Experimental results

Experiments find that C12FeCl3 (second-stage graphite intercalation compound, stacking repeat distance) has a unit cell of c = 12.8 Å. Experiments find that Cu9S5 (digenite, pseudocubic, pseudocubic cell) has a unit cell of a = 5.56 Å. Experiment gives Nd2O2SO4 (powder, orthorhombic) a unit cell of a = 4.224 Å. Experiments find that Ba0.64Mn5O10(H2O)1.36 (psilomelane, traces of other metals substitute Mn) has a unit cell of a = 9.56 Å, b = 2.88 Å, c = 13.85 Å. Experiments find that Au0.375In0.625Li (ordered Zintl phase) has a unit cell of a = 6.549 Å. Experiments find that NaAg3O2 has a unit cell of a = 6.16 Å, b = 10.44 Å, c = 5.97 Å. Experiment gives Pb(UO2)(SeO3)2 a unit cell of a = 11.991 Å, b = 5.781 Å. Experiment gives Er5S7 (monoclinic) a unit cell of a = 12.671 Å, b = 3.775 Å, c = 11.48 Å. Experiment gives CaNi5 (P6/mmm, CaCu5 type) a unit cell of a = 4.96 Å, c = 3.948 Å. Experiments find that LaSn3 (Pm-3m, ordered Cu3Au type) has a unit cell of a = 4.782 Å. Experiments find that Co0.734Ta0.266 (P63/mmc, γ-Co2Ta, MgNi2 type, Co-rich Laves phase, 52.7 wt% Ta) has a unit cell of a = 4.7 Å, c = 15.42 Å. Experiment gives CoAl0.5Fe1.5O4 (Fd-3m, powder, spinel, 610 K) a unit cell of a = 8.348 Å.